Rhodium diarsenide (RhAs2) is a semiconductor with a band gap of about 1.15 eV. LuRh2 has a band gap of 0 eV. It is a metal. Ti2Rh has a band gap of 0 eV. It is a metal. For Rh2O3 (I), the band gap is 1.4 eV.